composition	diffusion coefficient (experimental) [cm²/s]
LiCd (chemical diffusion coefficient (not self-diffusion), maximum within phase's composition range, for Li, 688 K)	3e-06
Mo (polycrystal, volume diffusion, large-grained, for W, 2373 K)	1.25e-10
HgSe (interdiffusion, metal saturated, extrapolated to pure compound, for Cd, 823 K)	2e-09
NaAlSiO4 (nepheline, for Na, 1073 K)	1.4e-09
Fe (Fm-3m, austenite, 1.11 wt% C in austenite, for C, 1273 K)	6.2e-07